Co0.355Ni0.354Fe0.291 (ternary interdiffusion, main coefficient, Fe as solvent, for Ni, 1588 K) | measured | diffusion coefficient 7.3e-10 cm²/s
Ag0.751Zn0.249 (for Zn, 923 K) | measured | diffusion coefficient 3.5e-09 cm²/s
AgBr (2-4 mol% Pb, for Pb, 472 K) | measured | diffusion coefficient 1e-09 cm²/s
Ti0.8485Zr0.1515 (bcc, impurity diffusion, for Mo, 1473 K) | measured | diffusion coefficient 1.47e-08 cm²/s
La0.95Sr0.05MnO3 (tracer diffusion coefficient D*, for O, 1173 K) | measured | diffusion coefficient 2.44e-13 cm²/s
Ge (for Sb, 1003 K) | measured | diffusion coefficient 3.3e-12 cm²/s
Fe (α, for N, 573 K) | measured | diffusion coefficient 5.3e-10 cm²/s
Ge (for Ag, 1073 K) | measured | diffusion coefficient 9e-07 cm²/s